## Mg1.8Fe0.2SiO4 (olivine, 298 K)
Measured results
elastic constant C55: 77 GPa